[lab-measured] ErK(PO3)4 (type III): unit cell = a = 7.285 Å
[lab-measured] MgO: unit cell = a = 4.215 Å
[lab-measured] CeFe4Al8 (I4/mmm, CeMn4Al8 type): unit cell = a = 8.86 Å, c = 5.08 Å
[lab-measured] CuO (film, monoclinic): unit cell = a = 4.653 Å, b = 3.41 Å
[lab-measured] Y6Fe23 (Fm-3m, Th6Mn23 type): unit cell = a = 12.12 Å
[lab-measured] NaAl(OH)2CO3 (dawsonite): unit cell = a = 6.759 Å, b = 5.585 Å, c = 10.425 Å
[lab-measured] Sr(Fe0.5Mo0.5)O3 (Fm-3m, (NH4)3FeF6 type): unit cell = a = 7.89 Å
[lab-measured] TiC (fcc, 1773 K): unit cell = a = 4.378 Å
[lab-measured] CeB6 (Pm-3m, CaB6 type): unit cell = a = 4.139 Å
[lab-measured] Ca2MgSi2O7 (åkermanite): unit cell = a = 7.84 Å, c = 5.015 Å
[lab-measured] Nd2Al0.5Si2.5O3.5N3.5 (tetragonal M' phase): unit cell = c = 5.067 Å
[lab-measured] UB2 (P6/mmm, AlB2 type): unit cell = a = 3.13 Å, c = 3.99 Å
[lab-measured] Rb2PtCl6 (Fm-3m, K2PtCl6 type): unit cell = a = 9.88 Å
[lab-measured] TmCl3(H2O)6 (298 K): unit cell = a = 9.55 Å, b = 6.45 Å, c = 7.82 Å
[lab-measured] Pb4Nd6Si6O24(OH)2 (apatite, hydrothermally synthesized): unit cell = a = 9.76 Å, c = 7.13 Å
[lab-measured] Zn3P2 (tetragonal): unit cell = a = 8.11 Å, c = 11.47 Å